Reported measurements

[measured] CsF (Fm-3m, NaCl structure): density = 4.6 g/cm³
[measured] TiO2 (P42/mnm, rutile, synthetic, given as specific gravity): density = 4.3 g/cm³
[measured] CdS (point group 6mm): density = 4.8 g/cm³
[measured] Bi4S3 (R-3m, ikunolite, natural mineral, about 8% of S replaced by Se): density = 8 g/cm³
[measured] CoSbS (parastibite, orthorhombic): density = 6.9 g/cm³
[measured] Mg2SnO4: density = 4.7 g/cm³
[measured] XeSb2F12 (298 K): density = 3.7 g/cm³
[measured] BeI2 (298 K): density = 4.3 g/cm³
[measured] TaSe2 (P63/mmc, 2H): density = 8.7 g/cm³
[measured] CaAl2Si6O16(H2O)4 (Pc, yugawaralite): density = 2.2 g/cm³
[measured] Mg2C (cubic): density = 2.5 g/cm³
[measured] Fe3C (orthorhombic): density = 7.7 g/cm³